Reported measurements

Ge (polycrystal, 298 K) | experimental | Young's modulus 133 GPa
Mo (wire) | experimental | Young's modulus 329 GPa
MgAl2O4 (Fd-3m, ceramic, spinel, 773 K) | experimental | Young's modulus 240 GPa
MgO (ceramic, dense, grain size 1-3 um, 298 K) | experimental | Young's modulus 323 GPa
CdGeAs2 | experimental | Young's modulus 76 GPa
Mg2Si | experimental | Young's modulus 118 GPa
Al2O3 (R-3c, polycrystal, alpha, 99.5% pure fiber, 98% dense, tensile modulus) | experimental | Young's modulus 390 GPa
Re (P63/mmc, hcp, approximate, 298 K) | experimental | Young's modulus 461 GPa
B4C (whisker, along whisker axis, 298 K) | experimental | Young's modulus 448 GPa
Al2O3 (R-3c, sapphire) | experimental | Young's modulus 434 GPa
Cr3C2 (Pnma, Cr3C2 type) | experimental | Young's modulus 386 GPa
Cu (fcc, along [110]) | experimental | Young's modulus 130 GPa